Measured properties

Measurements on KNiF3 (Pm-3m, cubic perovskite, LO mode, B-F stretching) yield a highest zone-centre phonon of 522 cm⁻¹.

Measurements on SiO2 (P3221, α-quartz, A2, LO) yield a highest zone-centre phonon of 1239 cm⁻¹.

By experiment, one obtains for C (P63/mmc, graphite, E1u infrared-active mode) a highest zone-centre phonon of 1588 cm⁻¹.

Measurements on Fe2O3 (R-3c, hematite, LO mode, Eu symmetry, 298 K) yield a highest zone-centre phonon of 662 cm⁻¹.